{"formula": "Al4B2O9 (incongruent)", "source": "measured", "melting point [°C]": 1035}
{"formula": "Pb2SO5 (congruent)", "source": "measured", "melting point [°C]": 960}
{"formula": "LiF", "source": "measured", "melting point [°C]": 844}
{"formula": "ZnTe (cubic)", "source": "measured", "melting point [°C]": 1295}
{"formula": "Cu2CdSiS4 (incongruent)", "source": "measured", "melting point [°C]": 1016}
{"formula": "FeTi (CsCl type)", "source": "measured", "melting point [°C]": 1317}
{"formula": "TaCo (μ, congruent)", "source": "measured", "melting point [°C]": 1700}
{"formula": "MoC (hexagonal)", "source": "measured", "melting point [°C]": 2577}
{"formula": "In2Se3 (maximum melting point, slightly off stoichiometry)", "source": "measured", "melting point [°C]": 888}
{"formula": "TcF6 (cubic)", "source": "measured", "melting point [°C]": 37.4}
{"formula": "FeSe2 (orthorhombic, incongruent)", "source": "measured", "melting point [°C]": 588}
{"formula": "H3BO3 (triclinic)", "source": "measured", "melting point [°C]": 170.9}
{"formula": "GeSe (β, incongruent)", "source": "measured", "melting point [°C]": 675}
{"formula": "Ir", "source": "measured", "melting point [°C]": 2430}
{"formula": "H3AsO4(H2O)0.5 (P21/c)", "source": "measured", "melting point [°C]": 36.1}
{"formula": "BrF2SbF6", "source": "measured", "melting point [°C]": 130}
{"formula": "Na3AlF6 (cryolite)", "source": "measured", "melting point [°C]": 1000}
{"formula": "VC (Fm-3m, B1)", "source": "measured", "melting point [°C]": 2770}
{"formula": "BiTe (P-3m1, BiSe type, trigonal)", "source": "measured", "melting point [°C]": 540}
{"formula": "Y", "source": "measured", "melting point [°C]": 1524}
{"formula": "NaBrO3 (cubic)", "source": "measured", "melting point [°C]": 381}
{"formula": "Ge2H6", "source": "measured", "melting point [°C]": -109}
{"formula": "MoB2", "source": "measured", "melting point [°C]": 2250}
{"formula": "W (bcc)", "source": "measured", "melting point [°C]": 3410}
{"formula": "MgAl2O4 (spinel)", "source": "measured", "melting point [°C]": 2130}
{"formula": "InCl3 (sublimes from 300 C)", "source": "measured", "melting point [°C]": 586}
{"formula": "Br (solid)", "source": "measured", "melting point [°C]": -8.25}
{"formula": "CBr4", "source": "measured", "melting point [°C]": 90.1}
{"formula": "Ti (commercial purity)", "source": "measured", "melting point [°C]": 1691}
{"formula": "KAg(NO3)2", "source": "measured", "melting point [°C]": 135}
{"formula": "PbBr2 (orthorhombic)", "source": "measured", "melting point [°C]": 371}
{"formula": "Ni11As8 (maucherite, incongruent)", "source": "measured", "melting point [°C]": 830}